Values from experiment

Experiments find that V3Si (293 to 893 K) has a linear thermal expansion coefficient of 8 10⁻⁶/K.